Consider Cd4GeSe6, which has a forbidden gap of about 1.77 eV. Take the forbidden gap of BGGSe (BaGa2GeSe6) to be around 2.22 eV. Tl4GeS4 is a semiconductor with a forbidden gap of 2.1 eV. Cesium germanium triiodide possesses a forbidden gap of approximately 1.6 eV.